Na₂ZnSnS₄ is a wide-gap material whose bandgap is 3.1 eV. The valence and conduction bands of Rb₂Hg₃Sn₂S₈ are separated by 2.4 eV. LiSn is a metal (Eg = 0 eV). Nd₂Sn₂O₇ has a 3.5 eV bandgap. BaSn₂S₅ is known to have a bandgap of 2.35 eV. Another example is CuSnCrS₄, with a bandgap of about 0.9 eV.